Laboratory data

compound, source, melting point [°C]
H2S2O7, experimental, 35.15
"ScBO3 (R-3c, calcite type, congruent)", experimental, 1610
RbCl (cubic), experimental, 718
ZrO2 (approximate), experimental, 2700
MoCl5, experimental, 184
Pt2Sn3 (incongruent), experimental, 846
Pu, experimental, 641
Sb (metallic (γ)), experimental, 630
Pd0.895Ru0.105 (Pd-10 wt% Ru), experimental, 1580
Ti5Si3 (hexagonal), experimental, 2130
LaBe13, experimental, 1720
Nb (cubic), experimental, 2477
"NH4Al(SO4)2(H2O)12 (Pa-3, approximate, melts in its water of crystallization)", experimental, 93
ReF3O2, experimental, 95
YBa2Cu3O7 (approximate), experimental, 1010
LuCl3, experimental, 890